In the laboratory, YB12 (polycrystal, sintered, 14 to 20% porosity, 300 K) shows a Seebeck coefficient of -3.2 μV/K.